Laboratory data

- CuS (P63/mmc, covellite, S(2)-S(2) pair, for S-S): bond length (lab-measured) 2.086 Å